Laboratory data

Pr4Ni2Ti3Si4O22 was studied experimentally, and its unit cell equals a = 13.57 Å, b = 5.655 Å, c = 11.7 Å.
TiN0.63 (Fm-3m, film, rock salt, out-of-plane, biaxially textured on MgO/Hastelloy, N/Ti normalized to a TiN-target film, along c) was studied experimentally, and its unit cell equals a = 4.242 Å.
As measured, Mn0.75Fe2.25O4 (Fd-3m, spinel, coexisting with wustite, quenched from 1000 C) is found to have a unit cell of a = 8.482 Å.
As measured, PbTiO3 (P4mm, tetragonal perovskite, 300 K) is found to have a unit cell of a = 3.904 Å, c = 4.152 Å.
AgGaGe2S6 (orthorhombic) was studied experimentally, and its unit cell equals a = 11.934 Å, b = 22.801 Å, c = 6.873 Å.
TiP2 was studied experimentally, and its unit cell equals c = 8.256 Å.
As measured, B2H6 is found to have a unit cell of a = 4.55 Å, c = 8.71 Å.
BaS (Fm-3m, NaCl (B1) type) was studied experimentally, and its unit cell equals a = 6.381 Å.
As measured, Ce3I(SiS4)2 (monoclinic) is found to have a unit cell of a = 15.963 Å.
As measured, HgBa2CaCu2O6 (oxygen excess, O6+z) is found to have a unit cell of a = 3.86 Å.
MgFeTaO5 (pseudobrookite, Cmcm setting, 1293 K) was studied experimentally, and its unit cell equals a = 3.795 Å, b = 10.09 Å, c = 10.319 Å.
C25.2AuCl3 (stage 2 graphite intercalation compound, c-axis identity period (layer repeat)) was studied experimentally, and its unit cell equals c = 10.15 Å.
As measured, InI (TlI type) is found to have a unit cell of a = 4.75 Å, b = 12.76 Å, c = 4.91 Å.
BaTi0.94Ce0.06O3 (Pm-3m, ceramic, cubic perovskite) was studied experimentally, and its unit cell equals a = 4.03 Å.
CaF2 (Fm-3m, fluorite type) was studied experimentally, and its unit cell equals a = 5.463 Å.
As measured, SrFe11.6Co0.2Ti0.2O19 (P63/mmc, powder, M-type hexaferrite) is found to have a unit cell of a = 5.88 Å, c = 23.023 Å.
As measured, AmB6 (Pm-3m, CaB6 type) is found to have a unit cell of a = 4.115 Å.
RbVP2O7 (NaFeP2O7 (I) type) was studied experimentally, and its unit cell equals a = 7.511 Å, b = 10.035 Å, c = 8.254 Å.
MgCNi3 (powder, cubic MgCNi3 type, 298 K) was studied experimentally, and its unit cell equals a = 3.812 Å.
Tm3Cu4Sn4 (powder, monoclinic, I12/m1 cell setting, 295 K) was studied experimentally, and its unit cell equals a = 14.491 Å, b = 4.39 Å, c = 6.893 Å.
Nd4Re2O11 (P42/n, powder) was studied experimentally, and its unit cell equals a = 12.676 Å, c = 5.601 Å.
Xe (Fm-3m, fcc, 4.2 K) was studied experimentally, and its unit cell equals a = 6.132 Å.
YBa2(Cu0.97Ni0.03)4O8 (powder, 124 phase, nominal composition) was studied experimentally, and its unit cell equals a = 3.841 Å, b = 3.872 Å, c = 27.212 Å.
As3S5AlCl4 was studied experimentally, and its unit cell equals a = 6.405 Å, b = 9.775 Å, c = 11.464 Å.